Laboratory data

C (graphite, sublimation energy to C atoms, from temperature dependence up to 2000 K) by measurement -> cohesive energy 177 kcal/mol
Zr (enthalpy of atomization at 300 K, 300 K) by measurement -> cohesive energy 146 kcal/mol
Tl (heat of sublimation to monatomic gas at 298 K, 298 K) by measurement -> cohesive energy 43.4 kcal/mol
Mg (heat of sublimation to atoms at 25 C, 298 K) by measurement -> cohesive energy 35.6 kcal/mol
Te (0 K) by measurement -> cohesive energy 46 kcal/mol
C (heat of atomisation) by measurement -> cohesive energy 171 kcal/mol
Ta (heat of atomization, 300 K) by measurement -> cohesive energy 186.8 kcal/mol
Ca (Fm-3m, fcc, enthalpy of atomization at 298 K, 298 K) by measurement -> cohesive energy 42.2 kcal/mol